Researchers measured Sr9.402Na0.209(PO4)6B0.996O2 (trigonal, calculated from X-ray cell) and found that its density is 4.006 g/cm³.